{"formula": "Cd2Na2P6O18(H2O)14", "source": "experimental", "unit cell": "a = 7.709 Å, b = 11.028 Å, c = 9.231 Å"}
{"formula": "MoV", "source": "experimental", "unit cell": "a = 3.092 Å"}
{"formula": "C (chaoite)", "source": "experimental", "unit cell": "a = 8.948 Å, c = 14.08 Å"}
{"formula": "LaBa2Cu3O7 (orthorhombic, as grown under 1 atm O2, oxygen content not determined, nominal formula)", "source": "experimental", "unit cell": "a = 3.856 Å, b = 3.906 Å, c = 11.783 Å"}
{"formula": "Si (powder, powder annealed in vacuum, 298 K)", "source": "experimental", "unit cell": "a = 5.431 Å"}
{"formula": "Ba2YCu3O7 (fully oxygenated, orthorhombic, 293 K)", "source": "experimental", "unit cell": "a = 3.826 Å, b = 3.883 Å, c = 11.681 Å"}
{"formula": "Ta3O7F (orthorhombic)", "source": "experimental", "unit cell": "a = 16.69 Å"}
{"formula": "Co2MnGe (Fm-3m, Cu2MnAl type)", "source": "experimental", "unit cell": "a = 5.744 Å"}
{"formula": "CuZn3 (δ, cP2)", "source": "experimental", "unit cell": "a = 3.01 Å"}
{"formula": "CsTb2Fe4As4O2 (I4/mmm, 12442 type)", "source": "experimental", "unit cell": "a = 3.895 Å, c = 31.982 Å"}
{"formula": "Cs2ZnGe3S8 (monoclinic)", "source": "experimental", "unit cell": "a = 7.262 Å, b = 16.98 Å, c = 12.623 Å"}
{"formula": "(Fe0.76Zn0.24)3(PO4)2 (sarcopside)", "source": "experimental", "unit cell": "a = 10.404 Å, b = 4.771 Å, c = 6.006 Å"}
{"formula": "K0.8Ir4Sb11Sn (Im-3, powder, filled skutterudite)", "source": "experimental", "unit cell": "a = 9.28 Å"}
{"formula": "Ag4K6P10O30(H2O)10", "source": "experimental", "unit cell": "a = 14.267 Å, b = 7.305 Å, c = 10.319 Å"}
{"formula": "AlO(OH) (boehmite)", "source": "experimental", "unit cell": "a = 2.868 Å, c = 3.692 Å"}
{"formula": "Co3Sn2S2 (rhombohedral, hexagonal setting)", "source": "experimental", "unit cell": "a = 5.364 Å"}
{"formula": "(ZrO2)92(Y2O3)7.8(Tb4O7)0.2 (Fm-3m, powder, cubic (c-ZrO2), annealed at 1500 C in H2/Ar, Tb4+ reduced)", "source": "experimental", "unit cell": "a = 5.155 Å"}
{"formula": "W0.708C0.292 (P-3m1, α-W2C, C6 type, at 29.2 at.% C)", "source": "experimental", "unit cell": "a = 2.985 Å, c = 4.717 Å"}
{"formula": "La0.7Ca0.1MnO3 (orthorhombic perovskite, 298 K)", "source": "experimental", "unit cell": "a = 5.502 Å, b = 5.519 Å, c = 7.782 Å"}
{"formula": "TiP (P63/mmc, AsTi type)", "source": "experimental", "unit cell": "c = 11.62 Å"}
{"formula": "Zn2(AsO4)(OH) (paradamite)", "source": "experimental", "unit cell": "a = 5.638 Å, b = 5.827 Å, c = 6.692 Å"}
{"formula": "Ca0.5Sr0.5AlSiN3 (orthorhombic)", "source": "experimental", "unit cell": "a = 9.83 Å"}
{"formula": "Ba3Co2Fe24O41 (Z-type hexaferrite)", "source": "experimental", "unit cell": "a = 5.88 Å, c = 52.3 Å"}
{"formula": "MgCa5Cu2(UO2)4(CO3)12(H2O)33 (paddlewheelite)", "source": "experimental", "unit cell": "a = 22.052 Å, b = 17.118 Å, c = 19.354 Å"}
{"formula": "Rb2PdCl6 (cubic)", "source": "experimental", "unit cell": "a = 9.87 Å"}
{"formula": "SmCoO3 (perovskite, cubic or pseudocubic perovskite cell)", "source": "experimental", "unit cell": "a = 3.75 Å"}
{"formula": "GaSb (cubic, 298 K)", "source": "experimental", "unit cell": "a = 6.094 Å"}
{"formula": "Cd (P63/mmc, hcp)", "source": "experimental", "unit cell": "a = 2.979 Å, c = 5.619 Å"}
{"formula": "Cu2Al2.7B104 (R-3m, β-B structure type)", "source": "experimental", "unit cell": "a = 10.99 Å, c = 23.98 Å"}
{"formula": "Co2MnSn (Fm-3m, L2_1 Heusler)", "source": "experimental", "unit cell": "a = 5.984 Å"}
{"formula": "Hg3SO6 (P3121, schuetteite)", "source": "experimental", "unit cell": "a = 7.03 Å, c = 10.02 Å"}
{"formula": "GaOCl (powder, AlOCl type, orthorhombic)", "source": "experimental", "unit cell": "a = 5.65 Å, b = 8.33 Å, c = 5.08 Å"}